Researchers measured Na3NbF5O2(HF2) and found that its unit cell is a = 6.7 Å, b = 14.98 Å, c = 14.09 Å.

Researchers measured GaS (P63/mmc, GaS type) and found that its unit cell is a = 3.59 Å.

Researchers measured Rb0.69Pb3.68Bi11.31Se21 (monoclinic) and found that its unit cell is a = 31.99 Å, b = 4.19 Å, c = 17.48 Å.